Values from experiment

Experiments find that Cd2.8Bi8.1S15 (monoclinic) has a unit cell of a = 13.11 Å, b = 3.99 Å, c = 24.71 Å.
Experiment gives (NbSe4)2I (I422, (TaSe4)2I type) a unit cell of a = 9.52 Å, c = 12.8 Å.